Measurements on Al2O3 (at 3 GHz, 298 K) yield a static permittivity of 8.79.
Measurements on LiTaO3 (along c) yield a static permittivity of 42.5.
Measurements on GaP (cubic) yield a static permittivity of 11.11.
Measurements on CdSe (in the basal plane) yield a static permittivity of 9.53.
Measurements on CeO2 (ceramic, at microwave frequency) yield a static permittivity of 24.
Measurements on Sr2Zn4Ti15O36 (ceramic, microwave frequency) yield a static permittivity of 44.
By experiment, one obtains for C (Fd-3m, diamond, natural mineral, impurities and moisture may affect value) a static permittivity of 5.7.
By experiment, one obtains for Si (298 K) a static permittivity of 12.1.
Measurements on CsH3(SeO3)2 (tensor component 22, at 100 kHz, 273 K) yield a static permittivity of 63.
By experiment, one obtains for RbTiOPO4 (orthorhombic, effective value) a static permittivity of 13.
By experiment, one obtains for BaS (Fm-3m, polycrystal, NaCl structure, 298 K) a static permittivity of 9.1.
Measurements on I (orthorhombic, along a, 298 K) yield a static permittivity of 6.
By experiment, one obtains for Ba0.56Sr0.44TiO3 (film, at 1 MHz, MIS diode on oxidised Si) a static permittivity of 220.
Measurements on LiInTe2 (I-42d, tetragonal) yield a static permittivity of 7.9.
Measurements on ZnO (hexagonal, clamped, in the basal plane) yield a static permittivity of 8.55.
Measurements on PbO2 (P42/mnm, rutile) yield a static permittivity of 26.
Measurements on TiO2 (P42/mnm, rutile, natural mineral, high frequency, in the basal plane) yield a static permittivity of 89.
Measurements on Si (at 10 GHz, 1 kohm cm) yield a static permittivity of 11.9.
By experiment, one obtains for Li2.081Ti0.676Nb0.243O3 (ceramic, monoclinic, microwave frequency, sintered at 1100 C) a static permittivity of 20.
Measurements on Ba2NaNb5O15 (clamped, eps22, along b) yield a static permittivity of 205.
Measurements on BaTiO3 (ceramic, at 50 Hz, zero-bias value) yield a static permittivity of 1430.
Measurements on CdF2 (at 100 kHz to 10 MHz, 300 K) yield a static permittivity of 8.33.
By experiment, one obtains for LaGaO3 (Pnma, orthorhombic, at 1 MHz) a static permittivity of 25.
Measurements on CoNb2O6 (ceramic, at microwave frequency) yield a static permittivity of 20.5.